Measured properties

- ZnSO4(H2O)7 (doped with 1.0 wt% FeSO4.7H2O, first cooling run, 21.2 K): thermal conductivity (experimental) 0.119 W/(cm K)
- Mo (80 K): thermal conductivity (experimental) 2.09 W/(cm K)
- Cu (half-hard temper): thermal conductivity (experimental) 3.62 W/(cm K)
- SiO2 (amorphous, optical fibre): thermal conductivity (experimental) 0.014 W/(cm K)